Laboratory data

Researchers measured YBa2Cu3O7 (constant for oxygen deficiency up to 0.2) and found that its superconducting temperature is 90 K.
When Nb2Be17 is measured, the superconducting temperature is 1.5 K.
Researchers measured YBa2Cu3O7 (film, zero resistance, oxygen-annealed, porous film) and found that its superconducting temperature is 88 K.
Researchers measured Tl2Ba2CuO6 (oxygen content 6-delta, delta not stated; Tc varies with oxygen content) and found that its superconducting temperature is 82 K.
Researchers measured Bi2Sr2Ca2Cu3O10 (pseudotetragonal, ideal composition) and found that its superconducting temperature is 107 K.
When ZrRuP (Fe2P type, hexagonal) is measured, the superconducting temperature is 13 K.
Researchers measured AgSnSe2 and found that its superconducting temperature is 4.7 K.
Researchers measured Rb3C60 (crystals used in carbon isotope substitution study) and found that its superconducting temperature is 31 K.
Researchers measured U6Co and found that its superconducting temperature is 2.3 K.
When Pb4Pt (related to C16) is measured, the superconducting temperature is 2.8 K.
When Bi2Sr2Ca2Cu3O10 is measured, the superconducting temperature is 109 K.
When Nb0.48Zr0.52 (homogenized by two zone-melting passes) is measured, the superconducting temperature is 9.2 K.